Experiment gives CaO (293 K) a heat capacity of 10.3 cal/(mol K). Experiments find that Fe7W6 (298 K) has a heat capacity of 77.7 cal/(mol K). Experiment gives Ga2S3 (298 K) a heat capacity of 25 cal/(mol K). Experiments find that BeSO4 (α, tetragonal, 298 K) has a heat capacity of 20.48 cal/(mol K). Experiments find that SrSiO3 (298 K) has a heat capacity of 20.815 cal/(mol K). Experiments find that Nb2O5 (high temperature form, 298 K) has a heat capacity of 31.57 cal/(mol K). Experiment gives S (rhombic, 297 K) a heat capacity of 5.47 cal/(mol K). Experiments find that Tl (Solid I, 298 K) has a heat capacity of 6.29 cal/(mol K).